- HfO2 (monoclinic, along c, 301 to 767 K): linear thermal expansion coefficient (measured) 11.4 10⁻⁶/K
- MgF2 (300 K): linear thermal expansion coefficient (measured) 11 10⁻⁶/K